Values from experiment

formula, source, refractive index
Mg2TiO4 (at 589 nm), measured, 1.959